Reported measurements

MnBi (low-temperature phase) | lab-measured | Curie temperature 360 °C